K3C60 (300 K) by measurement -> unit cell a = 14.24 Å
CoCO3 (R-3c, calcite type (cobalticalcite), 299 K) by measurement -> unit cell a = 4.658 Å, c = 14.958 Å
Ni2P (P-62m, Ni2P type, annealed at 1050 C, with Ni12P5) by measurement -> unit cell a = 5.864 Å, c = 3.389 Å
Sm2Fe17N2.1 (R-3m, Th2Zn17 type) by measurement -> unit cell a = 8.73 Å, c = 12.69 Å
MoC (Fm-3m, β, NaCl type) by measurement -> unit cell a = 4.28 Å
ZrSiO4 (I41/amd, zircon, nonmetamict) by measurement -> unit cell a = 6.606 Å, c = 5.98 Å
CoMn2O4 (tetragonal spinel) by measurement -> unit cell c = 9.31 Å
ZnCl2 (I-42d, α) by measurement -> unit cell a = 5.4 Å, c = 10.35 Å